## CuYPbSe3 (orthorhombic, calculated from X-ray cell)
Lab-measured results
density: 6.9279 g/cm³

## Er (293 K)
Lab-measured results
density: 9.044 g/cm³

## Cs2ZnSi3S8 (triclinic, calculated from X-ray cell)
Lab-measured results
density: 3.006 g/cm³

## Ca2Mn(AsO4)2(H2O)2 (P21/c, brandtite)
Lab-measured results
density: 3.67 g/cm³

## K2H2P2O7(H2O)0.5 (C2/c)
Lab-measured results
density: 2.27 g/cm³

## NaPO3 (described as glassy mass)
Lab-measured results
density: 2.476 g/cm³

## Ag2MnSnS4 (agmantinite, orthorhombic, natural mineral, from X-ray cell)
Lab-measured results
density: 4.574 g/cm³

## Pb9As13S28 (liveingite, monoclinic)
Lab-measured results
density: 5.33 g/cm³

## Al23O27N5 (ceramic, γ-AlON, cubic spinel)
Lab-measured results
density: 3.69 g/cm³

## Cs (bc cubic, 293 K)
Lab-measured results
density: 1.93 g/cm³

## FeSe (300 K)
Lab-measured results
density: 6.7 g/cm³

## K3Na(SO4)2 (P-3m1, aphthitalite)
Lab-measured results
density: 2.66 g/cm³

## Ca (fc cubic, 293 K)
Lab-measured results
density: 1.55 g/cm³

## Ga (293 K)
Lab-measured results
density: 5.912 g/cm³

## GeO2 (amorphous)
Lab-measured results
density: 3.67 g/cm³

## FeCr2O4 (chromite, specific gravity)
Lab-measured results
density: 4.88 g/cm³